Laboratory data

Na by measurement -> valence band width 2.5 eV
ZrSe3 (ZrSe3 type, upper p-like valence band only) by measurement -> valence band width 6.5 eV
C (graphite, total sigma-pi width, approximate) by measurement -> valence band width 20 eV
LiF (film) by measurement -> valence band width 6.1 eV
Be (occupied bandwidth (Fermi energy)) by measurement -> valence band width 11.9 eV
Xe (solid) by measurement -> valence band width 3 eV
GaAs by measurement -> valence band width 13.8 eV
Si (Fd-3m, diamond structure) by measurement -> valence band width 12.5 eV
Na by measurement -> valence band width 2.8 eV
LaNi5 (approximate full width, not FWHM) by measurement -> valence band width 3.2 eV
Mg by measurement -> valence band width 6.5 eV
ZrS3 (ZrSe3 type, upper p-like valence band only) by measurement -> valence band width 6.1 eV
KCl (full width at half maximum) by measurement -> valence band width 1.5 eV
GaAs (F-43m, zincblende, valence band top to lowest valence band at zone centre) by measurement -> valence band width 13.1 eV
RbCl (Fm-3m, NaCl structure) by measurement -> valence band width 1.6 eV
ZrTe3 (ZrSe3 type, upper p-like valence band only) by measurement -> valence band width 5.9 eV
GaP by measurement -> valence band width 11.8 eV